Experimental results

compound & method & piezoelectric coefficient e22 [C/m²] \\
\hline
LiTaO3 & experiment & 1.67 \\
LiTaO3 & experiment & 1.818 \\
LiNbO3 (298 K) & experiment & 2.4 \\
LiTaO3 (298 K) & experiment & 1.59 \\